Experimental results

formula, source, magnetic order
BiFeO3 (weak magnetism from canted Fe moments), measured, antiferromagnetic
"DyNiGe2 (Cmcm, CeNiSi2 type)", measured, antiferromagnetic
(Gd0.150Co0.850)0.846Mo0.154 (amorphous), measured, ferrimagnetic
Pr1.91Ce0.09CuO4 (oxygen content 4-y), measured, antiferromagnetic
BiFeO3 (G-type with 62 nm spiral spin structure), measured, antiferromagnetic
PrCo12B6, measured, ferromagnetic
La2CuO4 (Cu2+ moments along [110]), measured, antiferromagnetic
"EuTiO3 (Pm-3m, cubic perovskite)", measured, antiferromagnetic
"CrAs (orthorhombic, NiAs-related)", measured, antiferromagnetic
GdMo6Se8, measured, antiferromagnetic
RbFeCl3(H2O)2, measured, antiferromagnetic
"HoMo6S8 (R-3, Chevrel phase, rhombohedral)", measured, ferromagnetic
"Cu2MnSn (Heusler, atomically ordered)", measured, ferromagnetic
"YBa2Cu3O6 (tetragonal, insulating)", measured, antiferromagnetic
"FeI2 (P-3m1, metamagnet)", measured, antiferromagnetic
"MnFeF5(H2O)2 (3D frustrated, 1.5 K)", measured, ferrimagnetic
Zn0.9Co0.1O (film), measured, ferromagnetic
"Rb2Co0.82Mg0.18F4 (I4/mmm, K2NiF4 type)", measured, antiferromagnetic
"La2CuO4 (powder, orthorhombic distorted K2NiF4 type)", measured, antiferromagnetic
"Fe0.5Mn0.5 (γ, fcc, disordered alloy)", measured, antiferromagnetic
"Cr (itinerant, spin density wave)", measured, antiferromagnetic
"PrBa2Cu3O6.4 (ceramic, tetragonal, Pr sublattice)", measured, antiferromagnetic
MnCl2(H2O)2, measured, antiferromagnetic
"Ca2FeMnO5 (brownmillerite, Gy-type)", measured, antiferromagnetic
Er0.95Dy0.05 (conical structure), measured, ferromagnetic
"KMnF3 (Pnma, canted, weak ferromagnetic moment)", measured, antiferromagnetic
Fe7Se8 (NiAs type with ordered Fe vacancies), measured, ferrimagnetic
SmRu2Ge2, measured, ferromagnetic
Ni (Heisenberg), measured, ferromagnetic
"Gd2Ti2O7 (Fd-3m, pyrochlore, k = (1/2,1/2,1/2))", measured, antiferromagnetic
"Sr2Fe0.9Sc0.1ReO6 (Immm, powder)", measured, ferrimagnetic
"Mn0.775Cu0.225 (γ (tetragonal, fct))", measured, antiferromagnetic